Experimental results

H2O (ice, desorption energy E/k per H2 molecule, solid condensed-gas substrate, for H2) | experimental | heat of adsorption 0.0741 eV
Ag (binding energy of single adsorbed atoms, for Cd) | experimental | heat of adsorption 1.61 eV
W ((100) face, single adatom binding energy, derived from desorption field relative to W adatom, for Au) | experimental | heat of adsorption 3.3 eV
W ((112) face, low coverage, for Cs) | experimental | heat of adsorption 3.58 eV
Ni (for CH4) | experimental | heat of adsorption 0.17 eV
W ((112) face, low coverage, for K) | experimental | heat of adsorption 3.36 eV
Fe (film, initial value at low coverage, at liquid oxygen and liquid nitrogen temperatures, for N2) | experimental | heat of adsorption 0.43364 eV
Cu (polycrystal, isosteric, sintered copper, extrapolated to zero coverage, for Ne, 10 K) | experimental | heat of adsorption 0.034 eV
W ((111) face, low coverage, for K) | experimental | heat of adsorption 2.5 eV
W ((110) face, low coverage, for K) | experimental | heat of adsorption 2.9 eV
W ((110) face, ground-state interaction energy, coverage to zero, for Xe) | experimental | heat of adsorption 0.19 eV
Mo (polycrystal, mean desorption energy, neutrals and ions averaged, for Rb) | experimental | heat of adsorption 2.31 eV
W (initial heat, first amounts adsorbed, for H2) | experimental | heat of adsorption 1.4831 eV
Ni ((100) face, binding energy relative to free H atom, for H) | experimental | heat of adsorption 2.74 eV